{"formula": "(NH4)2Mn(SO4)2(H2O)6 (at 656.3 nm, greatest principal value, 298 K)", "source": "measured", "refractive index": 1.4887}
{"formula": "SiO2 (amorphous, film, at 600 nm, 66.4 nm film grown on Si, Sellmeier fit)", "source": "measured", "refractive index": 1.475}
{"formula": "Al2(SO4)(OH)4(H2O)5 (at 589 nm, meta-aluminite, greatest principal value)", "source": "measured", "refractive index": 1.513}
{"formula": "LiMn0.4Fe0.6PO4 (at 589 nm, triphylite, middle principal value)", "source": "measured", "refractive index": 1.689}
{"formula": "GaPO4 (at 589 nm, cristobalite type)", "source": "measured", "refractive index": 1.56}
{"formula": "K2SO4 (at 486.1 nm, arcanite, least principal value)", "source": "measured", "refractive index": 1.4982}
{"formula": "GaAs (F-43m, at 870 nm, zincblende, approximate, near band-gap wavelength)", "source": "measured", "refractive index": 3.6}
{"formula": "FeAl2(PO4)2(OH)2(H2O)6 (at 589 nm, vauxite, greatest principal value)", "source": "measured", "refractive index": 1.562}
{"formula": "Zn2SiO4 (R-3, at 589 nm, willemite, greatest principal value)", "source": "measured", "refractive index": 1.72}
{"formula": "SiO2 (amorphous, film, thermal oxide grown in dry O2 with 2% HCl at 900 C, about 40-50 nm thick)", "source": "measured", "refractive index": 1.49}
{"formula": "Al2SiO4F2 (at 589 nm, topaz, natural crystal, least principal value)", "source": "measured", "refractive index": 1.6072}
{"formula": "(NH4)2SO4 (at 589 nm, greatest principal value, 353 K)", "source": "measured", "refractive index": 1.5291}
{"formula": "MgF2 (approximate)", "source": "measured", "refractive index": 1.38}
{"formula": "KHCO3 (P21/c, at 589 nm, monoclinic, least principal value)", "source": "measured", "refractive index": 1.38}
{"formula": "Ge2Sb2Te5 (amorphous, film, at 780 nm, 298 K)", "source": "measured", "refractive index": 4.7}
{"formula": "NaF (at 1200 nm, 293 K)", "source": "measured", "refractive index": 1.3205}